compound & method & density [g/cm³] \\
\hline
Bi0.95Tb0.05FeO3 (ceramic, X-ray density, nominal composition, minor impurity phases present) & experiment & 8.35 \\
Li2SO4 (I, 883 K) & experiment & 2.07 \\